Laboratory data

Measurements on La0.75Al0.25 (amorphous, mu* = 0.13, Debye temperature estimated, splat-cooled, McMillan) yield an electron–phonon coupling constant of 0.77.
By experiment, one obtains for V (from Tc and Debye temperature, mu* = 0.13, McMillan) an electron–phonon coupling constant of 0.6.
Measurements on Hf (Coulomb pseudopotential taken as 0.1, McMillan) yield an electron–phonon coupling constant of 0.25.
By experiment, one obtains for Pd17Se15 (McMillan) an electron–phonon coupling constant of 0.54.